Values from experiment

composition & method & defect level below the conduction band [eV] \\
\hline
GaN (deep Si-associated trap, not the shallow donor, for Si) & experiment & 0.37 \\
Si ((S-S)+ pair centre, B-codoped, for S-S pair) & experiment & 0.37 \\